| compound | density [g/cm³], measured |
|---|---|
| Pb3(CO3)2(OH)2 (hydrocerussite, measured specific gravity) | 6.8 |
| SbAs | 6 |
| Ba2YbF7 | 6.1 |
| NaCrSi2O6 (C2/c, ureyite, from X-ray cell, synthetic, almost pure) | 3.603 |
| ErAl | 7.082 |
| Be3Al2Si6O18 (beryl, natural emerald, Cr-bearing, Salzburg) | 2.74 |
| Bi7Te3 (R-3m, hedleyite) | 8.91 |
| Sr | 2.628 |
| SiO2 (amorphous, film, thermally grown oxide) | 2.2 |
| Cu0.7217Mn0.2783 (290 K) | 8.0072 |
| H3PO4(MoO3)12 (anhydrous) | 3.15 |
| W2B5 (P63/mmc, D8h, hexagonal, calculated from the unit cell) | 13.1 |